Measured properties

Q: What heat capacity has been measured for K3AsO4 (298 K)?
A: 172.29 J/(mol K).

Task: give the experimental result for GaBr3 (298 K).
Answer: heat capacity 101.65 J/(mol K)